Nb0.76Ge0.24 (Pm-3n, A15, as-deposited, partly disordered) | lab-measured | superconducting temperature 19.7 K
Hg0.8Bi0.2Ba2Ca2Cu3O8 (1223, as synthesised, midpoint, nominal composition) | lab-measured | superconducting temperature 130 K